Laboratory data

Q: What hole mobility has been measured for GaAs (film, 2.6e+19 carriers per cm³, C-doped, MOCVD, as-grown, partly H-passivated, Hall)?
A: 52 cm²/(V s).

Task: give the experimental result for CoSb3 (Im-3, 1.5e+17 carriers per cm³, skutterudite, p-type, 298 K).
Answer: hole mobility 6100 cm²/(V s)

Q: What hole mobility has been measured for CdTe (291 K)?
A: 45 cm²/(V s).

Task: give the experimental result for Cu2O (highest reported value).
Answer: hole mobility 100 cm²/(V s)

Q: What hole mobility has been measured for Cu2O (film, p-type, RF sputtered, annealed at 200 C for 10 h, 15.72 nm grains, Hall)?
A: 18.5 cm²/(V s).

Task: give the experimental result for CdTe (purest available material, drift, 300 K).
Answer: hole mobility 100 cm²/(V s)

Task: give the experimental result for C (film, 2.5e+19 carriers per cm³, diamond, p-type, heavily boron-doped as-grown epilayer, Hall).
Answer: hole mobility 2.5 cm²/(V s)

Q: What hole mobility has been measured for InSb (F-43m, zincblende, carrier density below 1e15 cm-3, 300 K)?
A: 1500 cm²/(V s).

Task: give the experimental result for SnO2 (film, 9e+16 carriers per cm³, p-type, undoped, oxygen-rich polycrystalline film on quartz glass, 8 days after growth, Hall, 298 K).
Answer: hole mobility 2.942 cm²/(V s)

Q: What hole mobility has been measured for C (Fd-3m, film, diamond, homoepitaxial film grown at 500 C, highest value)?
A: 850 cm²/(V s).

Task: give the experimental result for ZnO (film, 4.5e+17 carriers per cm³, N-doped p-type, MBE-grown, approximate value, Hall).
Answer: hole mobility 1 cm²/(V s)

Q: What hole mobility has been measured for HgTe (approximate)?
A: 100 cm²/(V s).

Task: give the experimental result for Bi2Te3 (4.7e+18 carriers per cm³, conductivity mobility, in the basal plane, 298 K).
Answer: hole mobility 464 cm²/(V s)

Task: give the experimental result for Si0.5Ge0.5 (approximate, minimum against composition, 298 K).
Answer: hole mobility 130 cm²/(V s)

Q: What hole mobility has been measured for Si (heavily B-diffused layer (1000 C), laser melted, sheet carrier density 3.4e16 cm-2)?
A: 30 cm²/(V s).

Q: What hole mobility has been measured for InP (p-type, acceptor density 1e17 cm-3, 300 K)?
A: 150 cm²/(V s).